Experimental results

When Ge0.3Si0.7 (1.5e+20 carriers per cm³, n-type, P-doped, 973 K) is measured, the Seebeck coefficient is -279 μV/K.

Researchers measured W (older Pb reference scale, 300 K) and found that its Seebeck coefficient is 1.1 μV/K.

When LaB6 is measured, the Seebeck coefficient is 0.1 μV/K.

When PbTe0.997I0.003 (Fm-3m, 2.3e+19 carriers per cm³, rock salt, n-type, 298 K) is measured, the Seebeck coefficient is -110 μV/K.

Researchers measured Fe (older Pb reference scale, 150 K) and found that its Seebeck coefficient is 16 μV/K.

When Mg2Si0.4Sn0.6 (1.7e+20 carriers per cm³, n-type, doped, nominal composition) is measured, the Seebeck coefficient is -132 μV/K.

Researchers measured Bi0.36Sb1.64Te3 (R-3m, polycrystal, p-type, 2.87-3.86e19 holes per cm3 across series, melt-spun at 4000 rpm, trace Te, 298 K) and found that its Seebeck coefficient is 191 μV/K.

When Mo5Si3 is measured, the Seebeck coefficient is 2 μV/K.

Researchers measured Fe (solid at the melting point) and found that its Seebeck coefficient is -1 μV/K.

When La (500 K) is measured, the Seebeck coefficient is 2 μV/K.

When Mg2Sn0.701Ge0.044Si0.24Sb0.015 (polycrystal, 2.1e+20 carriers per cm³, n-type, Sb-doped, hot-pressed) is measured, the Seebeck coefficient is -140 μV/K.

When CoP1.5As1.5 (Im-3, polycrystal, 5.1e+18 carriers per cm³, skutterudite, p-type, hot-pressed, 86.5% dense, 90-95% skutterudite phase, 298 K) is measured, the Seebeck coefficient is 89 μV/K.

Researchers measured Bi2Te3 (p-type, Pb- or Ge-doped, 3-6e19 holes per cm3, approximate, 298 K) and found that its Seebeck coefficient is 120 μV/K.

Researchers measured TiAl and found that its Seebeck coefficient is 5.5 μV/K.

When ZrN0.97 is measured, the Seebeck coefficient is -5.9 μV/K.

When MnBi (low-temperature phase (LTP), approximate, ±20%, in the basal plane, 298 K) is measured, the Seebeck coefficient is -20 μV/K.

When V (older Pb reference scale, 200 K) is measured, the Seebeck coefficient is 0.72 μV/K.

When Nb (polycrystal, 1400 K) is measured, the Seebeck coefficient is 6 μV/K.

When Ir (1000 K) is measured, the Seebeck coefficient is -2.7 μV/K.

Researchers measured Cr (older Pb reference scale, 200 K) and found that its Seebeck coefficient is 12 μV/K.

Researchers measured (Sr2CoO3)(CoO2)1.80 (misfit layered, 298 K) and found that its Seebeck coefficient is 110 μV/K.

When Cu (absolute thermopower, smoothed reference values, 1173 K) is measured, the Seebeck coefficient is 6.5 μV/K.

Researchers measured Bi and found that its Seebeck coefficient is -70 μV/K.

Researchers measured Ir (473 K) and found that its Seebeck coefficient is 0.3 μV/K.